Values from experiment

- GeBi4Te7 (hexagonal): density (measured) 7.6 g/cm³